Reported measurements

Tl (Im-3m, β, bcc (A2), for Tl, 513 to 548 K) | experimental | activation energy of diffusion 84 kJ/mol
Fe (Im-3m, α, interstitial solute, for N) | experimental | activation energy of diffusion 76 kJ/mol